formula	melting point (lab-measured) [°C]
SrMoO4	1470
KAlO2	2260